Experimental results

When AlSb (near-intrinsic, 300 K) is measured, the optical gap is 1.6 eV.
Researchers measured GaN (P63mc, wurtzite, highly doped, raised by Moss-Burstein shift, low temperature, optical transmission) and found that its optical gap is 3.6 eV.
When Al0.28W0.72O2.58 (amorphous, film, metal ratio given, oxygen content from full oxidation) is measured, the optical gap is 3.5 eV.
Researchers measured WO3 (film, monoclinic, indirect, spray pyrolysis at 425 C, Tauc plot) and found that its optical gap is 2.7 eV.
Researchers measured Sc2O3 and found that its optical gap is 5.4 eV.
Researchers measured InP (F-43m, zincblende, direct, 300 K) and found that its optical gap is 1.3 eV.
When CdS (film, undoped, SILAR-grown) is measured, the optical gap is 2.5 eV.
Researchers measured Bi2S3 (powder) and found that its optical gap is 1.2 eV.
When ZnS (F-43m, sphalerite, approximate absorption edge position) is measured, the optical gap is 3.6 eV.
When WO3 (film, indirect, annealed at 400 °C, oxygen-deficient, Tauc plot) is measured, the optical gap is 3.0 eV.
When CdSe (F-43m, zinc blende) is measured, the optical gap is 1.7 eV.
When V2O5 (film, sol-gel film, annealed at 473 K, optical absorption) is measured, the optical gap is 2.4 eV.
Researchers measured Mg0.56Zn0.44O (film, cubic, Tauc plot, direct, on quartz, optical transmission absorption edge) and found that its optical gap is 5.8 eV.
Researchers measured Si0.937H0.063 (amorphous, film, a-Si:H, 6.3 at.% H, approximate value) and found that its optical gap is 1.8 eV.
When C (amorphous, film, ion beam deposited from mass-separated C2- ions, approximate value, from optical constants) is measured, the optical gap is 2.3 eV.
When LiNbO3 (film, direct allowed, RF sputtered at 550 C offset from erosion zone, as-grown, optical absorption) is measured, the optical gap is 4.2 eV.